| formula | elastic constant C25 [GPa], experimental |
|---|---|
| CaSO4(H2O)2 | 3.1 |
| KAlSi3O8 (microcline feldspar, 298 K) | -14.8 |
| KAl3Si3O10(OH)2 (muscovite, 298 K) | 3.9 |